Task: give the experimental result for SnWO4 (β (cubic), approximate, WO4 tetrahedron, for W-O).
Answer: bond length 1.75 Å

Q: What bond length has been measured for Cs2Pt(CN)4Cl0.3 (for Pt-Pt)?
A: 2.86 Å.

Task: give the experimental result for CaPO3F(H2O)2 (for P-F).
Answer: bond length 1.583 Å

Q: What bond length has been measured for Fe2B (tetragonal, for Fe-B)?
A: 2.18 Å.

Task: give the experimental result for PdBr2 (four-coordinate metal, for Pd-Br).
Answer: bond length 2.46 Å

Q: What bond length has been measured for Dy5.53Y1.47CoI12 (R-3, metal site shared by Dy and Y, for Co-Dy, 293 K)?
A: 2.6653 Å.

Q: What bond length has been measured for BaThO3 (Pm-3m, perovskite, for Ba-O)?
A: 3.16 Å.

Task: give the experimental result for LiGe2N3 (LiSi2N3 type, orthorhombic, average, for Li-N).
Answer: bond length 2.19 Å

Task: give the experimental result for NH4SnF3 (mean of three-coordinate Sn bonds, for Sn-F).
Answer: bond length 2.12 Å

Q: What bond length has been measured for InI3 (P21/c, yellow, monoclinic, terminal I, for In-I)?
A: 2.64 Å.

Task: give the experimental result for CdS (same value given for zincblende and wurtzite forms, for Cd-S).
Answer: bond length 2.53 Å

Q: What bond length has been measured for KNa2AuO2 (Pnnm, for Au-O)?
A: 2.01 Å.

Q: What bond length has been measured for Re3As7 (Im-3m, Ir3Ge7 type, As(2)-As(2), for As-As)?
A: 2.482 Å.

Q: What bond length has been measured for Al2O3 (corundum, mean over octahedral Al site, for Al-O)?
A: 1.915 Å.

Task: give the experimental result for BaRuO3 (Ru-Ru pairs in face-sharing octahedra, for Ru-Ru).
Answer: bond length 2.55 Å

Q: What bond length has been measured for Li (Im-3m, bcc, for Li-Li)?
A: 3 Å.

Task: give the experimental result for AgNCO (for C-O).
Answer: bond length 1.18 Å

Q: What bond length has been measured for NaCa2Si3O8(OH) (pectolite, average over Ca-O polyhedra, refined structure, for Ca-O)?
A: 2.359 Å.

Task: give the experimental result for Ba (bcc, for Ba-Ba).
Answer: bond length 4.348 Å

Task: give the experimental result for TiCl2 (CdX2 type, for Ti-Cl).
Answer: bond length 2.499 Å

Task: give the experimental result for LaFeO3 (orthoferrite, distorted perovskite, approximate, nearly constant across RFeO3 series, for Fe-O).
Answer: bond length 2.01 Å

Task: give the experimental result for NH4IO3 (one of three inequivalent bonds, for I-O).
Answer: bond length 1.81 Å

Q: What bond length has been measured for EuZnGe (AlB2 type, within hexagonal nets, for Zn-Ge)?
A: 2.519 Å.

Task: give the experimental result for YSb (Fm-3m, NaCl type (B1), for Y-Sb).
Answer: bond length 3.085 Å